Measured properties

By experiment, one obtains for LiMoO2AsO4 (Pna21, shortest of four As-O distances, for As-O) a bond length of 1.682 Å.

Measurements on ZnCr2S4 (Fd-3m, spinel, for Cr-S) yield a bond length of 2.4 Å.

Measurements on NiSi2 (for Ni-Si) yield a bond length of 2.336 Å.

Measurements on Mg2P2O7 (P21/c, α, to bridging oxygen of diphosphate, for P-O, 298 K) yield a bond length of 1.61 Å.

By experiment, one obtains for Ni2P4O12 (C2/c, powder, mean M-O distance, first of two six-coordinated cation sites, for Ni-O) a bond length of 2.06 Å.

By experiment, one obtains for Rb0.61Mn(Fe(CN)6)0.87(H2O)1.7 (Fm-3m, cubic, for Fe-C, 93.1 K) a bond length of 1.9238 Å.

By experiment, one obtains for VO2 (M2, metal-metal distance in unpaired canted chains, under slight uniaxial pressure, for V-V) a bond length of 2.93 Å.

By experiment, one obtains for Zn2SiO4 (R-3, willemite, mean of M1 tetrahedron, for Zn-O) a bond length of 1.958 Å.